Q: What saturation moment per atom has been measured for Gd2Fe16Co (R-3m, powder, Th2Zn17 type, 300 K)?
A: 1.403 μB.